Cadmium diiodide is a wide-gap material whose band gap is about 3.5 eV.

The accepted value for the band gap of calcium iodide is 6.0 eV.

Lanthanum diiodide (LaI2) has no band gap: it is a metal.

Hg3S2I2 is a semiconductor. Its band gap is 2.25 eV.